- Mg(BH4)2 (P61, α): unit cell (measured) a = 10.313 Å, c = 36.921 Å
- ZrS2 (P-3m1, CdI2 type): unit cell (measured) c = 5.813 Å
- Sr2Ce3F(SiO4)3 (P63/m, apatite): unit cell (measured) a = 9.678 Å, c = 7.19 Å
- KNO3 (α, orthorhombic, G0_2): unit cell (measured) a = 5.414 Å, b = 9.164 Å, c = 6.431 Å
- TlHoSe2 (monoclinic): unit cell (measured) a = 7.23 Å, b = 16.31 Å, c = 4.21 Å
- Cs0.35V3O7 (P63/m, hexagonal, sub-cell, c/5): unit cell (measured) c = 3.605 Å
- Ca5Pd2 (mS28): unit cell (measured) a = 16.694 Å, b = 6.708 Å, c = 7.704 Å
- LiI(H2O)3 (P63/mmc, hexagonal (H4_18)): unit cell (measured) a = 7.45 Å, c = 5.45 Å